Measured properties

Researchers measured SbSI (ceramic, c-axis aligned, Bridgman grown, possibly raised by impurities) and found that its ferroelectric Curie temperature is 331 K.

Researchers measured BaTi2O5 (monoclinic, grown in air) and found that its ferroelectric Curie temperature is 752 K.